Measured properties

| composition | thermal conductivity [W/(m K)], experimental |
|---|---|
| CaF2 (undoped, 298 K) | 9.7 |
| SiC (4H, semi-insulating, in the basal plane, 600 K) | 150 |
| Pr | 12.1 |
| Al2O3 (ceramic, 99.8% alumina, commercial grade, 293 K) | 29.3 |